The bandgap of Tl2SnS3 is around 1.44 eV.

LaMo6S8 has a bandgap of 0 eV. It is a metal.